[experimental] MnCl2(H2O)2 (shorter Mn-Cl1' bond in octahedron, for Mn-Cl): bond length = 2.515 Å
[experimental] ZnFe2O4 (for Zn-O): bond length = 1.97 Å
[experimental] Ba(N3)2 (P21/m, N1-N2 in asymmetric azide II ion, for N-N): bond length = 1.177 Å
[experimental] FeSiO3 (clinopyroxene, mean over M1 octahedral site, for Fe-O): bond length = 2.137 Å
[experimental] TaSe3 (P21/m, TaSe3 type, monoclinic, shortest Ta-Se distance, TaII-SeVI, for Ta-Se): bond length = 2.6 Å
[experimental] SiP2O7 (AIV, mean of six Si-O in SiO6 octahedron, for Si-O): bond length = 1.766 Å
[experimental] NiAs2 (r, pararammelsbergite, for As-As, 298 K): bond length = 2.449 Å
[experimental] MoS2 (P63/mmc, 2H, for Mo-S): bond length = 2.41 Å